In the laboratory, PbBr2 (orthorhombic) shows a unit cell of a = 8.04 Å, b = 9.52 Å, c = 4.72 Å.